Experiment gives Pt (298.15 K) a heat capacity of 26 J/(mol K).
Experiment gives B (273 K) a heat capacity of 10 J/(mol K).
Experiments find that Pr (hexagonal, 298.15 K) has a heat capacity of 27 J/(mol K).
Experiments find that Al (from polynomial fit to data, 298 K) has a heat capacity of 24 J/(mol K).
Experiment gives CaCO3 (calcite, 273 K) a heat capacity of 80 J/(mol K).
Experiments find that NaF (Fm-3m, rock salt (B1), 298 K) has a heat capacity of 47 J/(mol K).
Experiment gives TlCl (cubic) a heat capacity of 53 J/(mol K).
Experiment gives Be (300 K) a heat capacity of 17 J/(mol K).
Experiments find that Be2SiO4 (phenakite, 298 K) has a heat capacity of 96 J/(mol K).
Experiment gives BeSO4 (298 K) a heat capacity of 86 J/(mol K).
Experiments find that Al (298 K) has a heat capacity of 24 J/(mol K).
Experiments find that CoSO4(H2O)7 (bieberite, 298 K) has a heat capacity of 402 J/(mol K).
Experiment gives Fe2O3 (99.5% pure, 0.5% water, 289.4 K) a heat capacity of 104 J/(mol K).
Experiment gives PbO (yellow, 298 K) a heat capacity of 46 J/(mol K).
Experiment gives TaC0.99 (300 K) a heat capacity of 37 J/(mol K).
Experiment gives BeCl2 (298 K) a heat capacity of 62 J/(mol K).